| composition | density [g/cm³], measured |
|---|---|
| YCrB4 (Pbam, YCrB4 type) | 5.14 |
| As2O5 (amorphous) | 4.086 |
| ScS | 3.59 |
| Ni3S4 | 4.7 |